Laboratory data

- Pd (Fm-3m, fcc, annealed): shear modulus (lab-measured) 49.98 GPa
- Mg2SiO4 (isotropic average, 300 K): shear modulus (lab-measured) 81.6 GPa
- Nb (Im-3m, polycrystal, bcc, commercial purity, 298 K): shear modulus (lab-measured) 37.5 GPa
- Ni (polycrystal): shear modulus (lab-measured) 84.4 GPa